{"formula": "KI (Fm-3m, rock salt, Hill average of single-crystal constants, 300 K)", "source": "experimental", "transverse speed of sound [km/s]": 1.375}
{"formula": "MgO (along [100], 293 K)", "source": "experimental", "transverse speed of sound [km/s]": 6.43}